Measured properties

composition	unit cell (measured)
SnI4 (cubic)	a = 12.27 Å
Pd2Zr4N (Fd-3m, partially filled Ti2Ni type)	a = 12.4 Å
(La0.99Eu0.01)2O2SO4 (powder, monoclinic)	a = 14.31 Å, b = 4.27 Å, c = 8.36 Å
CrSbO4 (rutile)	a = 4.59 Å, c = 3.05 Å
K0.57Cd0.742PS3(H2O)1.2	a = 6.72 Å, b = 10.33 Å, c = 10.02 Å
TiSb (P63/mmc, NiAs type)	a = 4.07 Å
SnAs (Fm-3m, NaCl type (B1))	a = 5.69 Å
Na2Ca14Si22Al2O58(OH)8(H2O)6 (P-3, reyerite)	a = 9.77 Å, c = 19.07 Å